Si3N4 (theoretical (fully dense)) | measured | density 3.18 g/cm³
Ga2Te3 (defect zincblende, solid at the melting point, 1063 K) | measured | density 5.35 g/cm³
Pr2O3 (hexagonal) | measured | density 7.07 g/cm³
B (O-288 (orthorhombic)) | measured | density 2.38 g/cm³
Ca4Mn6As4O16(OH)8(H2O)18 (wallkilldellite) | measured | density 2.85 g/cm³
Fe2SiO4 (fayalite, 293 K) | measured | density 4.35 g/cm³
NaAl3Si3O10(OH)2 (paragonite, natural mineral) | measured | density 2.85 g/cm³
NH4I (Fm-3m, rock-salt (B1)) | measured | density 2.515 g/cm³
NaB3O5(H2O)2 (C2/c, ameghinite, calculated from X-ray cell) | measured | density 2.037 g/cm³
Po (β, 298 K) | measured | density 9.352 g/cm³
Mn2O3 (Pbca, α, 298 K) | measured | density 4.89 g/cm³
(CaO)4(Al2O3)(H2O)11 | measured | density 2.08 g/cm³
CoO (Fm-3m, NaCl type) | measured | density 6.46 g/cm³
Tl (hex) | measured | density 11.85 g/cm³
DyOF | measured | density 8.18 g/cm³
Hg3S2Cl2 (γ (kenhsuite), orthorhombic, metastable phase, from X-ray cell) | measured | density 6.82 g/cm³